Reported measurements

By experiment, one obtains for CdGa2S4 (10 K) a band gap of 3.77 eV.

Measurements on CdS (P63mc, wurtzite, 300 K) yield a band gap of 2.41 eV.

By experiment, one obtains for AgIO4 (direct) a band gap of 1.69 eV.

Measurements on InP (direct) yield a band gap of 1.4 eV.

Measurements on GaAs0.47P0.53 (direct, at direct-indirect crossover) yield a band gap of 2.0 eV.

By experiment, one obtains for Cs8Cu2GeSe14 (monoclinic) a band gap of 1.46 eV.

By experiment, one obtains for CuSbS2 (indirect, optical absorption, 4 K) a band gap of 1.59 eV.

By experiment, one obtains for Mg2Sn (0 K) a band gap of 0.33 eV.